Values from experiment

CdTe (donor, Cd site, tentative identification, extrapolated from excited-state shifts, for Al) | measured | defect level below the conduction band 14.05 meV
Ge (donor, for Sb) | measured | defect level below the conduction band 10.3 meV
CdS (donor, interstitial, for Na) | measured | defect level below the conduction band 31.5 meV
Ge (donor, 1s(A1) ground state, for As) | measured | defect level below the conduction band 14.04 meV
Si (double donor, neutral (0/+), ground state 1s(A1), isolated tetrahedral site, for S) | measured | defect level below the conduction band 318.32 meV
Si (double donor, neutral state (0/+), ground state, for oxygen thermal donor TDD4) | measured | defect level below the conduction band 62.2 meV
SiC (R3m, 15R, donor, N concentration 6e16 cm-3, for N, 298 K) | measured | defect level below the conduction band 47 meV
Ge (donor, ground state 1s(A1), for P) | measured | defect level below the conduction band 12.9 meV
Ge (donor ground state, for P) | measured | defect level below the conduction band 12 meV
GaP (donor, isolated O on P site, for O) | measured | defect level below the conduction band 898 meV
ZnO (film, donor, singly ionized, for Zn interstitial) | measured | defect level below the conduction band 33 meV
GaN (film, 6e+16 carriers per cm³, donor, carrier activation energy at 6e16 cm-3, for Si) | measured | defect level below the conduction band 34 meV